The forbidden gap of Mn5Si3 is 0 eV, as it is metallic.

YFe2SiC is a metallic conductor, and has no forbidden gap.

The accepted value for the forbidden gap of osmium monosilicide (OsSi) is 0.34 eV.

Mn15Si26 has a 0.7 eV forbidden gap.